Reported measurements

Researchers measured TiN1.05 (Fm-3m, film, NaCl type, sputtered, -200 V substrate bias, 724 nm thick) and found that its nanoindentation hardness is 12.9 GPa.
When Cr0.75Al0.25N (Fm-3m, film, B1 NaCl type, sputtered 600 nm film on Si(100), nanocrystalline) is measured, the nanoindentation hardness is 21.4 GPa.
Researchers measured Mo3Si ((100) face, 20 mN load, 298 K) and found that its nanoindentation hardness is 22.5 GPa.
Researchers measured SiO2 (amorphous, film) and found that its nanoindentation hardness is 9.5 GPa.
When Fe3O4 (Fd-3m, (100) face, magnetite, contact depth 25-150 nm, natural crystal) is measured, the nanoindentation hardness is 10.3 GPa.
When SiO2 (amorphous, fused quartz, cube corner tip, 1000 uN load) is measured, the nanoindentation hardness is 10.2 GPa.
When CrN (film, sputtered single-layer film on tungsten carbide, maximum value versus depth) is measured, the nanoindentation hardness is 21.4 GPa.
When Ti3SnC2 (polycrystal, 312 MAX phase, 3 mN load, grains in multiphase sample, histogram peak) is measured, the nanoindentation hardness is 15.7 GPa.
Researchers measured C (film, approximate, sputtered at 6 mtorr Ar, 0.11 um thick on Si) and found that its nanoindentation hardness is 25 GPa.
Researchers measured Hg0.54Cd0.46Se (film, (211) face) and found that its nanoindentation hardness is 1.09 GPa.
Researchers measured Cr0.50Al0.50N (film, arc ion plated coating) and found that its nanoindentation hardness is 30 GPa.
When ZrN (film, sputtered coating, -150 V bias) is measured, the nanoindentation hardness is 36.76 GPa.
Researchers measured YBa2Cu3O7 (oxygen content 7-x) and found that its nanoindentation hardness is 7.81 GPa.
Researchers measured Bi2Te3 (polycrystal, commercial n-type textured ingot, out-of-plane direction, 5 mN load) and found that its nanoindentation hardness is 1.138 GPa.
Researchers measured Si ((100) face, undoped, 200 uN load, 298 K) and found that its nanoindentation hardness is 12.5 GPa.
Researchers measured Si3N4 (amorphous, film, patterned coating, nominally SiN, 298 K) and found that its nanoindentation hardness is 14.33 GPa.